Consider Fe2O3, which has a bandgap of approximately 2.2 eV.

The accepted value for the bandgap of MoO3 is 3.0 eV.